Measured properties

composition	diffusion prefactor D0 (lab-measured) [cm²/s]
Fe3O4 (for Fe, 1043 to 1473 K)	0.25
Pd (Fm-3m, fcc, for Pd)	0.21
Pt (13.9 at.% Cu alloy, for Cu, 1314 to 1674 K)	0.049
Ni (Fm-3m, fcc, for H)	0.007